{"formula": "CsI (Pm-3m, CsCl structure, from room-temperature elastic constants, elastic, 298 K)", "source": "measured", "Debye temperature [K]": 126}
{"formula": "Mn (cubic)", "source": "measured", "Debye temperature [K]": 400}
{"formula": "Ba8Zn8Ge38 (clathrate, fast cooled, diffraction)", "source": "measured", "Debye temperature [K]": 280}
{"formula": "Mn (fitted to heat capacity near half the Dulong-Petit value, calorimetric)", "source": "measured", "Debye temperature [K]": 400}
{"formula": "Ag (fit to specific heat near half the Debye temperature, calorimetric)", "source": "measured", "Debye temperature [K]": 215}
{"formula": "ZnO (P63mc)", "source": "measured", "Debye temperature [K]": 370}
{"formula": "B (calorimetric)", "source": "measured", "Debye temperature [K]": 1320}
{"formula": "Sm0.91Y0.09S (black, calculated from measured sound velocities, elastic)", "source": "measured", "Debye temperature [K]": 282}
{"formula": "LiCl (Fm-3m, rock salt, from room-temperature elastic constants, Hill average, elastic, 300 K)", "source": "measured", "Debye temperature [K]": 398.3}
{"formula": "La1.8Sr0.2CuO4 (calorimetric)", "source": "measured", "Debye temperature [K]": 400}
{"formula": "Sc (low-temperature limit)", "source": "measured", "Debye temperature [K]": 352}
{"formula": "Th0.979U0.021 (calorimetric)", "source": "measured", "Debye temperature [K]": 161.4}
{"formula": "B (room temperature fit, calorimetric, 298 K)", "source": "measured", "Debye temperature [K]": 1250}
{"formula": "CeNi2", "source": "measured", "Debye temperature [K]": 227}
{"formula": "WO3 (calorimetric, 1 to 55 K)", "source": "measured", "Debye temperature [K]": 380}
{"formula": "C (Fd-3m, diamond, mean value fitted over temperature range, calorimetric, 30 to 1169 K)", "source": "measured", "Debye temperature [K]": 1860}
{"formula": "Ta (low-temperature limit, calorimetric)", "source": "measured", "Debye temperature [K]": 240}
{"formula": "Ba8Ga16Sn30 (type-VIII clathrate, diffraction)", "source": "measured", "Debye temperature [K]": 195}
{"formula": "Mg2Ge (calculated from measured elastic constants, elastic)", "source": "measured", "Debye temperature [K]": 492}
{"formula": "K", "source": "measured", "Debye temperature [K]": 93}
{"formula": "Au (calculated from measured single-crystal elastic constants, elastic)", "source": "measured", "Debye temperature [K]": 158}
{"formula": "ThNi4.5Al0.5 (polycrystal, calorimetric)", "source": "measured", "Debye temperature [K]": 359.2}
{"formula": "YB12", "source": "measured", "Debye temperature [K]": 1064}
{"formula": "Pr (low-temperature limit, approximate)", "source": "measured", "Debye temperature [K]": 130}
{"formula": "NaCl (approximate high-temperature limit, calorimetric)", "source": "measured", "Debye temperature [K]": 290}
{"formula": "Cd (295 K)", "source": "measured", "Debye temperature [K]": 175}
{"formula": "CuCl (γ)", "source": "measured", "Debye temperature [K]": 164}
{"formula": "Nb (from measurements near half the Debye temperature)", "source": "measured", "Debye temperature [K]": 265}
{"formula": "Zn (at T about half the Debye temperature, calorimetric)", "source": "measured", "Debye temperature [K]": 250}
{"formula": "La (low-temperature limit, calorimetric)", "source": "measured", "Debye temperature [K]": 132}
{"formula": "Dy2O3 (Ia-3, polycrystal, Mn2O3 type, elastic, 298 K)", "source": "measured", "Debye temperature [K]": 377.9}
{"formula": "Zn (non-cubic crystal, approximate average value, calorimetric)", "source": "measured", "Debye temperature [K]": 220}